La2NiO4
Band gap: 4.0 eV

NiHf2
Band gap: 0 eV